Laboratory data

compound	bulk modulus (measured) [GPa]
Si (Fd-3m, diamond)	94.8
KBr (Fm-3m, rock salt, isothermal, from single-crystal constants, 298 K)	14.74
InN (P63mc, wurtzite, from measured elastic constants)	139
Zr2.86(N0.88O0.12)4 (I-43d, cubic, Th3P4 type, third-order Birch-Murnaghan fit, B' free, 298 K)	219
S (orthorhombic)	7.61
Cu (polycrystal, rolled)	140
Al2O3 (corundum, adiabatic)	251
Co74Fe6B20 (amorphous, derived from measured elastic constants, 298 K)	162
CaO (lime, 298 K)	113
Al0.88Mg0.12 (quenched solid solution, before ageing, 293 K)	69.49
V	157
AlN	200
CaO (Fm-3m, rock salt, adiabatic, from single-crystal elastic constants, 273 K)	108.7
Mg0.8Fe0.2SiO3 (orthorhombic pyroxene, adiabatic, 298 K)	109.4
Fe3Al2Si3O12 (almandite, garnet, isothermal, pressure derivative fixed at 4.0, 298 K)	180
LiF (adiabatic)	68.1